Laboratory data

## Al2Si4N6O2 (β)
Measured results
unit cell: a = 7.661 Å